Experiment gives DyCl2 (Pbca, SrI2 type) a melting point of 721 °C.
Experiment gives Ag3Sb a melting point of 559 °C.
Experiment gives Tl3NbS4 (I-43m) a melting point of 540 °C.
Experiments find that Na5Hf2F13 (incongruent) has a melting point of 620 °C.
Experiment gives Ni2P (hexagonal) a melting point of 1110 °C.
Experiment gives HCl (solid) a melting point of -116 °C.
Experiment gives Pb2Te3O8 (congruent) a melting point of 597 °C.
Experiments find that SrTm2S4 (orthorhombic) has a melting point of 1780 °C.
Experiment gives Nb2Al a melting point of 1940 °C.
Experiment gives UAl3 (incongruent, peritectic decomposition) a melting point of 1350 °C.
Experiments find that Pb2B2O5 (incongruent) has a melting point of 497 °C.
Experiments find that GaMg (incongruent) has a melting point of 375 °C.